{"formula": "ZnTe (300 K)", "source": "experimental", "zone-centre LO phonon [cm⁻¹]": 205}
{"formula": "ZnS (P63mc, wurtzite, 298 K)", "source": "experimental", "zone-centre LO phonon [cm⁻¹]": 352}
{"formula": "GaN (P63mc, wurtzite, A1, low temperature)", "source": "experimental", "zone-centre LO phonon [cm⁻¹]": 737}
{"formula": "CdTe", "source": "experimental", "zone-centre LO phonon [cm⁻¹]": 169.1}